formula	isomer shift (measured) [mm/s]
AuCl (relative to Au/Pt source at 4.2 K; approximate average, for Au, 4.2 K)	-1.4
Y3Fe5O12 (Ia-3d, powder, garnet, 24(d) site, relative to alpha-Fe at room temperature, for Fe, 298 K)	0.16
Fe3O4 (Fd-3m, magnetite, relative to Fe, octahedral B site, for Fe, 296 K)	0.67
TeCl4 (against 125I in Cu source, for Te, 77 K)	1.1
Fe2O3 (R-3c, hematite, relative to alpha-Fe, natural iron ore, for Fe, 298 K)	0.37
FeSi (ε (cubic), relative to α-Fe, for Fe, 298 K)	0.28
FeNb0.5W0.5O4 (intermediate-valence Fe doublet, relative to Rh matrix, for Fe, 77 K)	1.1
Fe3O4 (magnetite, Fe3+ A site, against metallic Fe, for Fe, 298 K)	0.28
Fe2O3 (maghemite, relative to alpha-Fe, for Fe, 297 K)	0.3
SrFe12O19 (powder, hexagonal ferrite, against 57Fe in Rh; trigonal bipyramidal 2b site, for Fe, 298 K)	0.17
FeBr2(NH3)6 (relative to iron metal, for Fe, 100 K)	1.2
EuBa2Fe0.03Cu2.97O7 (powder, against natural iron; doublet A, gamma ray parallel to c, for Fe, 77 K)	0.11
SnBr2 (relative to CaSnO3 at room temperature, for Sn, 77 K)	4.1
FeF3 (R-3c, rhombohedral, relative to metallic iron at 300 K, for Fe)	0.49
Fe2O3 (hematite, relative to alpha-Fe, for Fe, 298 K)	0.38
Ba0.15La0.85CoO3 (relative to Fe metal; high-energy line, high-spin trivalent site, for Fe, 405 K)	0.48